compound	activation energy of diffusion (measured) [kcal/mol]
Ti (Im-3m, polycrystal, β, higher-energy term of two listed, for V, 1173 to 1818 K)	57.2
Zn (for Zn)	22.35
NbO (defective NaCl structure, for Nb)	29.6
Nb (for C)	33
SiO2 (amorphous, silica glass, interstitial molecular oxygen, for O2)	24
Fe0.959Mn0.041 (γ, 0.02 wt% C, for Mn, 1353 to 1723 K)	66.2
Sn (for In, along [001], 454 to 494 K)	25.6
SiO2 (amorphous, for N2, 973 to 1273 K)	26
KAl11O17 (β-alumina, for K, in the basal plane, 473 to 673 K)	5.36
Ta (polycrystal, for N, 458 to 573 K)	37.84
CuZn (β-brass, effective value, ordered, long-range order 0.79-0.96, for Zn, 537 to 649 K)	36.3
Ti (polycrystal, β, second of two listed Arrhenius terms, for P, 1223 to 1873 K)	56.5
Ni0.9917Cr0.0083 (for C, 773 to 1073 K)	34
Ti (polycrystal, β, 98.94% pure, for W, 1173 to 1523 K)	43.9
LiNbO3 (for Li, along c, 1203 to 1398 K)	68.17
Fe (Fm-3m, γ, for Fe, 1429 to 1622 K)	64